Experimental results

[lab-measured] ZrO2 (with Si): size of the valence band offset = 3.2 eV